Cu₂ZnGeS₄ (orthorhombic) is characterized by a bandgap of approximately 2.1 eV.

Ag₈GeTe₆ has a 0.43 eV bandgap.